Measured properties

compound & method & unit cell \\
\hline
Tb3Ru4Ge13 (Pm-3n, Pr3Rh4Sn13 type) & experiment & a = 8.966 Å \\
LiNbO3 (R3c, 298 K) & experiment & a = 5.154 Å \\
HBr (Fm-3m, I, 130 K) & experiment & a = 5.815 Å \\
Rb2MnGe3Se8 (orthorhombic) & experiment & a = 7.581 Å, b = 12.497 Å, c = 17.58 Å \\